{"formula": "C (Fd-3m, diamond, liquid metal, with Ge, 1273 K)", "source": "measured", "work of adhesion [J/m²]": 0.39}
{"formula": "BN (hexagonal, liquid metal, with Si, 1773 K)", "source": "measured", "work of adhesion [J/m²]": 0.565}
{"formula": "Al2O3 (liquid metal, with Al, 1150 K)", "source": "measured", "work of adhesion [J/m²]": 0.95}
{"formula": "SiC (ceramic, liquid metal with 34.5 at% Si, reaction-bonded SiC, with Ge, 1473 K)", "source": "measured", "work of adhesion [J/m²]": 1.168}
{"formula": "W2B5 (liquid metal, argon, with Co)", "source": "measured", "work of adhesion [J/m²]": 1.68}
{"formula": "CaF2 (liquid metal, in helium, with Cu, 1593 K)", "source": "measured", "work of adhesion [J/m²]": 0.3}
{"formula": "SiO2 (liquid metal, in H2, with Fe, 1873 K)", "source": "measured", "work of adhesion [J/m²]": 0.913}
{"formula": "ZrB2 (liquid metal, in argon, with Co)", "source": "measured", "work of adhesion [J/m²]": 2.1}
{"formula": "TiC (ceramic, liquid metal, from contact angle and surface tension, with Mg, 1023 K)", "source": "measured", "work of adhesion [J/m²]": 0.416}
{"formula": "Al2O3 (liquid metal, at metal's melting point, with Cu)", "source": "measured", "work of adhesion [J/m²]": 0.49}
{"formula": "C (graphite, liquid metal, with Pb, 1273 K)", "source": "measured", "work of adhesion [J/m²]": 0.075}
{"formula": "Al2O3 (liquid metal, with In, 429 K)", "source": "measured", "work of adhesion [J/m²]": 0.245}
{"formula": "ZrO2 (liquid metal, in Ar + H2, with Co)", "source": "measured", "work of adhesion [J/m²]": 1.26}
{"formula": "C (Fd-3m, diamond, liquid metal, with Au, 1423 K)", "source": "measured", "work of adhesion [J/m²]": 0.12}
{"formula": "Al2O3 (solid gamma-Fe, with Fe, 1273 K)", "source": "measured", "work of adhesion [J/m²]": 0.8}
{"formula": "TiO1.14 (liquid metal, in vacuum, with Cu, 1423 K)", "source": "measured", "work of adhesion [J/m²]": 1.458}